formula & method & density [g/cm³] \\
\hline
PuRe2 (P63/mmc, MgZn2 type) & experiment & 18.45 \\
Al2O3 (ceramic, engineering ceramic) & experiment & 3.9 \\